Values from experiment

formula	unit cell (experimental)
GdCr3S6 (orthorhombic)	c = 10.6 Å
UHg3	a = 3.33 Å, c = 4.89 Å
Nd4(GeS4)3 (trigonal)	a = 19.25 Å, c = 7.949 Å
LiAlSi4O10 (petalite)	a = 11.77 Å, b = 5.13 Å
ZnLa6Ge2S14 (hexagonal)	a = 10.34 Å
V55Fe6.4Ti22.5Cr16.1 (Im-3m, bcc)	a = 3.046 Å
CsPbBr3 (perovskite)	a = 5.874 Å
S (S(h), monoclinic, mP48)	a = 10.92 Å, b = 10.98 Å, c = 11.04 Å
CdS (300 K)	a = 4.137 Å, c = 6.716 Å
EuB6O9(OH)3 (R3c)	a = 8.419 Å, c = 20.774 Å
NH4Pb2Br5 (K3_1 type)	a = 8.41 Å, c = 14.37 Å
Tl0.5TaS2 (powder, possible hexagonal cell)	a = 3.33 Å, c = 8.08 Å
Cu3SbS4 (famatinite)	a = 5.384 Å, c = 10.77 Å
HfB2 (hexagonal)	a = 3.14 Å, c = 3.47 Å
V2O3 (monoclinic, 148 K)	a = 7.255 Å, b = 5.002 Å, c = 5.548 Å
ThSi2 (P6/mmm, AlB2 type, high-temperature phase)	a = 4.136 Å, c = 4.126 Å
Pd2As (α)	a = 9.24 Å, b = 8.47 Å, c = 10.45 Å
NaAu3Ge (Pa-3, cubic)	a = 9.021 Å
Ca4Fe2Mn0.5Ti0.5O9 (layered brownmillerite, average structure, Amma setting)	a = 5.351 Å, b = 26.669 Å, c = 5.491 Å
Be(OH)2	a = 4.53 Å, b = 4.621 Å, c = 7.048 Å
AgGaP2Se6 (β, trigonal)	a = 6.375 Å, c = 13.32 Å
Fe3O4 (Fd-3m, spinel, 298 K)	a = 8.4 Å
PrFe5.6Ga6.4 (I4/mmm, ThMn12 type)	a = 8.78 Å, c = 5.084 Å
Au2Bi (Fd-3m, maldonite)	a = 7.98 Å